Measured properties

compound, source, shear modulus [GPa]
"Ag (Fm-3m, fcc)", measured, 29
"NaBr (polycrystal, cubic, polycrystalline average calculated from single-crystal elastic data, 293 K)", measured, 11
"TaC (polycrystal, C/Ta 0.994, adjusted to zero porosity, 298 K)", measured, 214
"Ho (P63/mmc, hcp, 300 K)", measured, 26.3
"CaCO3 (R-3c, calcite, Hill average from measured single-crystal stiffnesses, 298 K)", measured, 31.74
"Cr (Im-3m, bcc)", measured, 115.3
Pd (0 K), measured, 51
"(PbS)1.18(TiS2)2 (polycrystal, G2, intralayer shear, from VT2 and density, textured polycrystal, in the basal plane)", measured, 15.8
Nd (dhcp), measured, 16.6
"MgAl2O4 (Fd-3m, spinel)", measured, 109
"Mn1.62Fe1.38Al2Si3O12 (garnet, 298 K)", measured, 96.1
"Fe40Co40B20 (amorphous, 298 K)", measured, 65
Dy, measured, 25.92
"C (Fd-3m, diamond)", measured, 565
"Ge (Fd-3m, diamond, along [100], 298 K)", measured, 66.9
"NaMgF3 (perovskite (orthorhombic), isotropic average, 298 K)", measured, 46.7
"Al2SiO4F2 (topaz, T23, axes 2 and 3, along bc)", measured, 108.3
"CaF2 (Fm-3m, fluorite, torsion about the axis, along [100])", measured, 33.8
"W (maximum and minimum over directions equal, 298 K)", measured, 151.4
"Ta (Im-3m, bcc (A2))", measured, 69
"TiS2 (polycrystal, G1, interlayer shear, from VT1 and density, textured polycrystal, in the basal plane)", measured, 25
Ca (0 K), measured, 7.85
Tl (0 K), measured, 3.63
Ag (Voigt average from single-crystal elastic constants), measured, 33.8
Cu (fcc), measured, 46.4
"Cs2S2O6 (hexagonal, Hill average of single-crystal constants, 293 K)", measured, 7.66
"CaF2 (Fm-3m, fluorite, isotropic average, 298 K)", measured, 42.4
"Ta (Im-3m, bcc)", measured, 64.72
"Fe (α, bcc, single-crystal <111> shear, (c11-c12+c44)/3, along [111])", measured, 70.67
"Rb (cubic, 298 K)", measured, 0.67
Te, measured, 15.4
Mn, measured, 79.5